composition	density (measured) [g/cm³]
Fe2O3 (γ (maghemite))	4.88
FeSb2S4 (berthierite)	4.64
ZnP2	3.51
PCl5 (P4/n, tetragonal, X-ray density)	2.11
As	5.73
Ca2B6O11(H2O)5 (colemanite, typical value for natural mineral)	2.42
FeTiO3 (R-3, ilmenite, at STP)	4.788
La (hexagonal ABAC, 298 K)	6.17
Fe3O4 (spinel, X-ray density)	5.24
Gd3Ga5O12 (garnet)	7.04
BiBr3	5.6
MgTiO3 (geikielite)	3.895
Nb2O5 (film, sputtered, 840 nm thick)	4.47
K2Co(SeO4)2(H2O)6 (monoclinic)	2.514
CuInSnS4 (Fd-3m, spinel)	4.906
NaNO3 (hexagonal)	2.261
Ag (cubic, mean specific gravity of gem material)	10.5
TaN (hexagonal)	14.36
CeS (cubic, 298 K)	5.88
Na6Si2Te6 (monoclinic, directly measured)	3.7
Pu (Im-3m, bcc, phase stable at 472-640 C)	16.52
Ni (polycrystal, electroformed, 99.8% pure, 293 K)	8.908
TaB2 (ceramic, bulk density)	12.4
KClO4 (613 K)	2.181
Ag2BaSnS4 (orthorhombic)	5.022
KAlSi3O8 (C2/m, sanidine)	2.558
B3Si (orthorhombic, 298 K)	2.47
N2H5Cl (solid, orthorhombic)	1.5
KMgSO4Cl(H2O)3 (kainite, monoclinic)	2.131
SnTe (Fm-3m, NaCl type)	6.43
U (orthorhombic, 293 K)	18.95
Be2SiO4 (rhombohedral)	3